| formula | mean surface energy [J/m²], experimental |
|---|---|
| Nb (solid at melting point) | 2.26 |
| NbC (1423 K) | 2.44 |
| Ag (in N2, 1073 K) | 1.18 |
| FeOOH (akaganeite (β), surface enthalpy, unhydrated surface) | 0.44 |